- MgCl2: cohesive energy (measured) 256.9 kcal/mol